- CuCl2 (C2/m, distorted CdI2 type, monoclinic, approximate; spin-spiral-induced, coincides with magnetic ordering): ferroelectric Curie temperature (measured) 24 K
- PbZrO3 (perovskite, antiferroelectric to paraelectric transition): ferroelectric Curie temperature (measured) 503 K
- Ba2NaNb5O15 (extrapolated onset): ferroelectric Curie temperature (measured) 853.5 K
- Bi2WO6: ferroelectric Curie temperature (measured) 1223 K
- BaTiO3 (ceramic, mechanochemically synthesized, ZrO2 traces, at 1 MHz): ferroelectric Curie temperature (measured) 368 K
- GeTe: ferroelectric Curie temperature (measured) 670 K
- Sn0.935Ge0.065Te (soft-mode transition, approximate): ferroelectric Curie temperature (measured) 80 K
- SrTiO3 (fully 18O isotope-substituted, approximate; normal 16O crystal stays paraelectric): ferroelectric Curie temperature (measured) 25 K
- Bi0.67Ba0.33Fe0.67Ti0.33O3 (ceramic, diffuse frequency-dependent maximum, 2 wt% Bi2O3 added, mechanically activated): ferroelectric Curie temperature (measured) 685 K
- Ca0.28Ba0.72Nb2O6 (permittivity peak at lowest frequency, slightly diffuse transition): ferroelectric Curie temperature (measured) 552 K
- PbFe0.6W0.2Nb0.2O3 (perovskite, relaxor): ferroelectric Curie temperature (measured) 250 K
- YCrO3 (Pnma, from dielectric anomaly): ferroelectric Curie temperature (measured) 473 K